The valence and conduction bands of CsCdInTe3 are separated by about 1.78 eV. For CuGa0.75In0.25Se2, E_g = 1.46 eV. In2S3 is characterized by a forbidden gap of 2.0 eV. E_g(InAs) = 0.36 eV.